Measured properties

K (sublimation enthalpy) by measurement -> cohesive energy 89.6 kJ/mol